Al2O3 (R-3c, sapphire (α), in the basal plane) by measurement -> microindentation hardness 22 GPa
BeO (load 0.49 N) by measurement -> microindentation hardness 9.95 GPa